Reported measurements

In the laboratory, Pb (polycrystal, for Ni, 432 to 523 K) shows a diffusion prefactor D0 of 0.011 cm²/s.
In the laboratory, Co (polycrystal, ferromagnetic and paramagnetic ranges, for Pt, 1354 to 1481 K) shows a diffusion prefactor D0 of 0.65 cm²/s.